{"formula": "Zr (ideal, residual resistivity subtracted, 160 K)", "source": "measured", "resistivity [μΩ cm]": 19}
{"formula": "Cu (293 K)", "source": "measured", "resistivity [μΩ cm]": 1.7}
{"formula": "Mo (Im-3m, bcc, 295 K)", "source": "measured", "resistivity [μΩ cm]": 5.3}
{"formula": "Cu0.2281Pd0.7719 (293 K)", "source": "measured", "resistivity [μΩ cm]": 37}
{"formula": "V (373 K)", "source": "measured", "resistivity [μΩ cm]": 24}
{"formula": "Cr (polycrystal, sintered at 1400 C in hydrogen, 6.95 g/cm3, 673 K)", "source": "measured", "resistivity [μΩ cm]": 32}
{"formula": "Fe (conductivity, pure, 673 K)", "source": "measured", "resistivity [μΩ cm]": 43}
{"formula": "Mg (at normal temperature, along a)", "source": "measured", "resistivity [μΩ cm]": 4.5}
{"formula": "Ag (fcc)", "source": "measured", "resistivity [μΩ cm]": 1.6}
{"formula": "Na (conductivity)", "source": "measured", "resistivity [μΩ cm]": 4.8}
{"formula": "Er (P63/mmc, hcp, along a, 298 K)", "source": "measured", "resistivity [μΩ cm]": 94}
{"formula": "Pb (wrought metal, 293 K)", "source": "measured", "resistivity [μΩ cm]": 21}
{"formula": "Li (Im-3m, bcc, 6Li isotope, residual resistivity subtracted, 295 K)", "source": "measured", "resistivity [μΩ cm]": 9.2}
{"formula": "Ni (99.5% purity, 293 K)", "source": "measured", "resistivity [μΩ cm]": 9.5}
{"formula": "Mo (293 K)", "source": "measured", "resistivity [μΩ cm]": 5.5}
{"formula": "Ag (residual resistivity subtracted, 295 K)", "source": "measured", "resistivity [μΩ cm]": 1.6}